Measured properties

formula & method & melting point [°C] \\
\hline
TiN (δ, congruent, 47.4 at.% N, above 1 MPa N2 pressure) & experiment & 3290 \\